Experimental results

composition, source, density [g/cm³]
"KMnCl3(H2O)2 (P-1, 293 K)", experimental, 2.2
"FeNi2S4 (Fd-3m, violarite, calculated from X-ray cell)", experimental, 4.79
"Ni (polycrystal, commercial purity, 99.4% Ni, 293 K)", experimental, 8.88
KAlSi3O8 (microcline (amazonite)), experimental, 2.56